Values from experiment

compound & method & thermal conductivity [W/(m K)] \\
\hline
C (graphite, highly oriented pyrolytic graphite, in the basal plane, 298 K) & experiment & 1950 \\
Sr0.92La0.08TiO3 (polycrystal, 300 K) & experiment & 3.5 \\
HfN (typical recommended value, 373 K) & experiment & 20 \\
Ge (350 K) & experiment & 50 \\
Sn (normal state; typical value, depends on purity and specimen size, 1 K) & experiment & 7000 \\
TaC (ceramic, cubic, 1400 K) & experiment & 40 \\
Er (along a, 298 K) & experiment & 13 \\
W (800 K) & experiment & 121 \\
C (diamond) & experiment & 1500 \\